Values from experiment

Measurements on TiN (film, PVD coating, 1-7 um thick) yield a microindentation hardness of 26 GPa. By experiment, one obtains for WC (hexagonal) a microindentation hardness of 20.8 GPa. Measurements on Si3N4 (β, prismatic plane, 1 g load) yield a microindentation hardness of 45 GPa. Measurements on C (diamond, probable value of compiled data) yield a microindentation hardness of 100 GPa. By experiment, one obtains for B4C (Berkovich indenter, 2 N load, individual grain) a microindentation hardness of 40.61 GPa. Measurements on AgInSe2 yield a microindentation hardness of 1.834 GPa. By experiment, one obtains for TiN (film, cubic, approximate value, sputtered coating with 50 at% N) a microindentation hardness of 27 GPa. Measurements on GaN (P63mc, wurtzite) yield a microindentation hardness of 10.2 GPa. By experiment, one obtains for HfC a microindentation hardness of 27 GPa. By experiment, one obtains for Al2O3 (R-3c, corundum, synthetic sapphire, load 0.49 N) a microindentation hardness of 26.675 GPa. By experiment, one obtains for TaSi2 a microindentation hardness of 12 GPa. By experiment, one obtains for BP (F-43m, sphalerite (L.T.)) a microindentation hardness of 37 GPa. By experiment, one obtains for Si (10 um below surface, 20 cN load, 10 s dwell, 300 K) a microindentation hardness of 11.63 GPa. By experiment, one obtains for CdSiP2 a microindentation hardness of 10.5 GPa. Measurements on TiO2 (rutile, load 0.98 N) yield a microindentation hardness of 6.0019 GPa. Measurements on Ni3B (298 K) yield a microindentation hardness of 11.7 GPa. Measurements on C0.92H0.08 (amorphous, film, a-C:H, r.f. plasma from benzene, 150 V bias, sp3/sp2 0.3) yield a microindentation hardness of 6.5 GPa. Measurements on Al2O3 (R-3c, corundum, synthetic, indenter axis at 60 degrees to crystal main axis, load 0.98 N) yield a microindentation hardness of 22.703 GPa. Measurements on NbC yield a microindentation hardness of 17.64 GPa. By experiment, one obtains for Cu2CdGeTe4 (I-42m, stannite, 300 K) a microindentation hardness of 2.6 GPa. Measurements on RuB1.1 (298 K) yield a microindentation hardness of 13.8 GPa. By experiment, one obtains for GaN (film, hexagonal) a microindentation hardness of 14 GPa. By experiment, one obtains for B (amorphous, film, as-deposited coating on steel, traces of boron nitride) a microindentation hardness of 12 GPa. By experiment, one obtains for Ni (film, electrodeposited from sulfamate bath at 3 A/dm2, 14-16 um thick, no additives) a microindentation hardness of 2.5294 GPa. Measurements on WC (2003 K) yield a microindentation hardness of 0.45 GPa. Measurements on Al5FeSi (β, monoclinic, 293 K) yield a microindentation hardness of 11.47 GPa. By experiment, one obtains for Al2O3 (amorphous, film, as-deposited by electron-beam evaporation) a microindentation hardness of 8.4 GPa. Measurements on TiN (film, arc coating on WC-Co, after 300 °C air anneal) yield a microindentation hardness of 32.4 GPa. By experiment, one obtains for W2C (hexagonal) a microindentation hardness of 14.5 GPa. By experiment, one obtains for EuB6 (load 1 N, 298 K) a microindentation hardness of 26.1 GPa. By experiment, one obtains for TiB2 (film, 100 g load, boride layer grown on metal at 1300 C for 5 h) a microindentation hardness of 34.9 GPa. By experiment, one obtains for Hf0.2Mo0.2Zr0.2Ta0.2Ti0.2B2 (ceramic, load 1.96 N) a microindentation hardness of 19.1 GPa.